Reported measurements

Measurements on Mg3Al5N7 (hexagonal) yield a density of 3.1 g/cm³. Measurements on B4C (theoretical density) yield a density of 2.51 g/cm³. Measurements on CdPb(OH)6 (Pn-3, powder, cubic, ReO3 derivative, measured density, not X-ray) yield a density of 5.04 g/cm³. Measurements on Pb (initial density of shock-test samples) yield a density of 11.34 g/cm³. Measurements on Na2BeF4 (Pnma, orthorhombic S1_2) yield a density of 2.475 g/cm³. Measurements on Zr3Si2 (P4/mbm, U3Si2 type) yield a density of 5.88 g/cm³. By experiment, one obtains for Ce3S4 (293 K) a density of 5.51 g/cm³. Measurements on CsMgAsO4(H2O)6 (F-43m, 291.35 K) yield a density of 2.54 g/cm³. Measurements on CaHPO4 (monetite, specific gravity of mineral) yield a density of 2.93 g/cm³. Measurements on Ti (hexagonal, 298 K) yield a density of 4.506 g/cm³. Measurements on Ag (isotropic) yield a density of 10.4 g/cm³. By experiment, one obtains for WO2 (δ, theoretical (X-ray) density) a density of 10.82 g/cm³.